According to lab measurements, Ni(OH)3 (precipitated, 298 K) has a formation enthalpy of -669 kJ/mol.

According to lab measurements, MnCO3 (powder, precipitated solid, 298 K) has a formation enthalpy of -882.8 kJ/mol.

In the laboratory, PdF2 (cubic (fluorite-type)) shows a formation enthalpy of -495 kJ/mol.

In the laboratory, Cu2In (η) shows a formation enthalpy of -24 kJ/mol.

In the laboratory, Al2O3 (298 K) shows a formation enthalpy of -1676 kJ/mol.

In the laboratory, CaS (298 K) shows a formation enthalpy of -476.4 kJ/mol.

According to lab measurements, DyI3 (hexagonal) has a formation enthalpy of -607 kJ/mol.

In the laboratory, TiB2 shows a formation enthalpy of -293.3 kJ/mol.

According to lab measurements, GeP (298 K) has a formation enthalpy of -27.17 kJ/mol.

According to lab measurements, AuCl (298 K) has a formation enthalpy of -34 kJ/mol.

In the laboratory, HgI2 (298 K) shows a formation enthalpy of -105.9 kJ/mol.

In the laboratory, Sr2TiO4 (tetragonal, 298 K) shows a formation enthalpy of -2287.8 kJ/mol.

According to lab measurements, Ca2SiO4 (monoclinic) has a formation enthalpy of -2308 kJ/mol.

According to lab measurements, Co3C (298 K) has a formation enthalpy of 16.511 kJ/mol.

According to lab measurements, PtS2 (298 K) has a formation enthalpy of -110.5 kJ/mol.

In the laboratory, KBrO4 (298 K) shows a formation enthalpy of -287.4 kJ/mol.